{"formula": "Yb0.45Y2.55Al5O12 (298 K)", "source": "measured", "thermal conductivity [W/(m K)]": 6.7}
{"formula": "LiF (cubic, 500 K)", "source": "measured", "thermal conductivity [W/(m K)]": 7.5}
{"formula": "C (monolayer, graphene, exfoliated, supported on SiO2 substrate, in the basal plane)", "source": "measured", "thermal conductivity [W/(m K)]": 600}
{"formula": "W (bcc, 1200 K)", "source": "measured", "thermal conductivity [W/(m K)]": 115}
{"formula": "SrY2O4 (approximate value, 1273 K)", "source": "measured", "thermal conductivity [W/(m K)]": 3.8}
{"formula": "ZrO2", "source": "measured", "thermal conductivity [W/(m K)]": 3.5}
{"formula": "TiO2 (P42/mnm, rutile, in the basal plane, 400 K)", "source": "measured", "thermal conductivity [W/(m K)]": 6}
{"formula": "Ge (impure, 293 K)", "source": "measured", "thermal conductivity [W/(m K)]": 58.6}
{"formula": "BN (ceramic, perpendicular to hot-pressing direction, 773 K)", "source": "measured", "thermal conductivity [W/(m K)]": 28}
{"formula": "La0.1Co4Sb12 (2.3e+20 carriers per cm³, skutterudite, nominal composition, measured void occupancy 4.9%)", "source": "measured", "thermal conductivity [W/(m K)]": 4.02}
{"formula": "MgO (magnesia, 298 K)", "source": "measured", "thermal conductivity [W/(m K)]": 37}
{"formula": "SiC (ceramic, indicative value, 1273 K)", "source": "measured", "thermal conductivity [W/(m K)]": 50}